composition & method & density [g/cm³] \\
\hline
Al (EC (electrical conductor) grade, 293 K) & experiment & 2.703 \\
TaC (Fm-3m, rock-salt (B1), crystals isolated from metal bath process) & experiment & 14.48 \\
Al(ClO4)3(H2O)9 (298 K) & experiment & 2 \\
KAu(CN)2 (R-3) & experiment & 3.452 \\
Co(ClO3)2(H2O)6 (cubic) & experiment & 1.92 \\
Sb2O3 (senarmontite, 299 K) & experiment & 5.5837 \\
LiFePO4(OH) (tavorite) & experiment & 3.288 \\
VF4 (293 K) & experiment & 3.15 \\
Cu2O (cuprite) & experiment & 5.9 \\
Sc (293 K) & experiment & 3.02 \\
Li3Na3(AlF6)2 (cubic) & experiment & 2.774 \\
Cu2SO3(H2O) (hexagonal, white crystal form) & experiment & 3.83 \\
CdNb2O6 (290 K) & experiment & 5.93 \\
Ti3B4 & experiment & 4.558 \\
Be2SiO4 (phenakite, natural gem, specific gravity) & experiment & 3 \\
NiSO3(H2O)6 (R3, hexagonal) & experiment & 2.027 \\
HgI2 (α, red tetragonal, 298 K) & experiment & 6.36 \\
Li2CO3 (298 K) & experiment & 2.111 \\
TcP4 (Pbca, r (orthorhombic), 298 K) & experiment & 4.75 \\
Cu2Pb2(SeO4)(SeO3)(OH)4 (schmiederite, monoclinic, calculated from X-ray cell) & experiment & 5.62 \\
TiF2 & experiment & 3.7 \\
CaS (oldhamite) & experiment & 2.56 \\
Sb (gray) & experiment & 6.79 \\
Ba (from specific gravity, 293 K) & experiment & 3.6 \\